formula	elastic constant C11 (measured) [GPa]
C (diamond, 300 K)	1020